compound, source, second-harmonic coefficient [pm/V]
"KNbO3 (at 1064 nm, d15, relative to quartz d11)", lab-measured, 12.4
"Ba2NaNb5O15 (at 1064 nm, d32)", lab-measured, -12.8
"GaAs (at 844 nm, cubic, d14)", lab-measured, 137
"RbTiOPO4 (at 1064 nm, d31, absolute value)", lab-measured, 3.3
"RbH2AsO4 (d36, fundamental 1064 nm where available)", lab-measured, 0.39
Ba2NaNb5O15 (d15), lab-measured, 12
"LiClO4(H2O)3 (at 1064 nm, hexagonal, d15, magnitude, sign undetermined)", lab-measured, 0.25
"PbS2O6(H2O)4 (at 1064 nm, d11)", lab-measured, 0.096
"GaP (at 4700 nm, d14, referenced to GaAs d14 = 94 pm/V)", lab-measured, 35
"LiTaO3 (at 852 nm, d33)", lab-measured, 15.1
"NH4H2PO4 (at 1060 nm, d14)", lab-measured, 0.63
"RbTiOAsO4 (mm2, d24, fundamental 1064 nm where available)", lab-measured, 3.9